CsGeI3 (perovskite) by measurement -> band gap 1.63 eV
ZnSe (film, electrodeposited) by measurement -> band gap 2.7 eV